Measured properties

formula	static permittivity (measured)
BaTi4O9 (ceramic, at 1 MHz, 293 K)	33.7
Li2Mg3TiO6 (ceramic, at microwave frequency)	15.2
InAs (F-43m, zincblende, 300 K)	15.1
Ba3LaTa3O12 (ceramic, at 6 GHz)	39.4
SbSI (small alternating voltage, along a, 298 K)	25
Al2O3 (R-3c, α (corundum), 10^3 to 10^10 Hz, in the basal plane, 298 K)	9.3
RbCl (Fm-3m, NaCl structure, 500 Hz to 20 MHz, 300 K)	4.9
(CaTiO3)0.5(Pb(Mg0.3333Nb0.6667)O3)0.5 (ceramic, at microwave frequency)	197.8